composition & method & core-level binding energy [eV] \\
\hline
Yb (4s, for Yb) & experiment & 480.5 \\